{"formula": "LiNb6O15F (orthorhombic)", "source": "measured", "unit cell": "a = 16.64 Å, b = 3.96 Å, c = 8.89 Å"}
{"formula": "Ba0.93Sr0.07Ti0.9Zr0.1O3 (Pm-3m, ceramic, cubic perovskite)", "source": "measured", "unit cell": "a = 4.01 Å"}
{"formula": "Cr0.495Pd0.505 (Fm-3m, fcc A1, at solubility limit)", "source": "measured", "unit cell": "a = 3.85 Å"}
{"formula": "K3Co(NO2)6", "source": "measured", "unit cell": "a = 10.46 Å"}